Experiments find that MgSe (Fm-3m, at 589 nm, rock salt) has a refractive index of 2.44.

Experiment gives Pt (at 10000 nm) a refractive index of 10.

Experiments find that SrTiO3 (at 1000 nm, cubic) has a refractive index of 2.316.

Experiments find that ZnSO4 (298 K) has a refractive index of 1.658.

Experiments find that CaHPO4(H2O)2 (Cc, at 589 nm, brushite, middle principal value) has a refractive index of 1.544.

Experiment gives Y2SiO5 (monoclinic C2/c, along c) a refractive index of 1.806.

Experiment gives BaSO4 (powder, white pigment, average index) a refractive index of 1.64.

Experiment gives CaB2O4(H2O)2 (at 589 nm, uralborite, middle principal value) a refractive index of 1.609.

Experiment gives C (Fd-3m, at 589 nm, diamond, 293 K) a refractive index of 2.419.

Experiment gives Ba2NaNb5O15 (along c, 298 K) a refractive index of 2.218.

Experiments find that Tl2SeO4 (Pnma, at 589 nm, orthorhombic, greatest principal value) has a refractive index of 1.964.

Experiment gives CaAl2Si7O18(H2O)6 (at 589 nm, heulandite, greatest principal value) a refractive index of 1.505.